LiInTe2 has a band gap of 1.5 eV. CdAlInS4 has a 3.2 eV band gap. For AgIn(WO4)2, the band gap is around 3.12 eV. In2Te3 possesses a band gap of 1.0 eV.